Experimental results

KI (cubic, 298 K) by measurement -> density 3.1 g/cm³
Os (P63/mmc, calculated from X-ray cell) by measurement -> density 23 g/cm³
PbF2 (300 K) by measurement -> density 7.8 g/cm³
LiLa3SnS7 (hexagonal, calculated from X-ray cell) by measurement -> density 4.6 g/cm³
BaCdGeS4 (orthorhombic, directly measured density) by measurement -> density 4 g/cm³
Ca1.024Mg0.626Fe0.330Mn0.022(CO3)2 (ankerite, natural mineral sample) by measurement -> density 3 g/cm³
Na2HAsO4(H2O)12 (monoclinic, 277 K) by measurement -> density 1.7 g/cm³
B2S5 (tetragonal, 298 K) by measurement -> density 1.9 g/cm³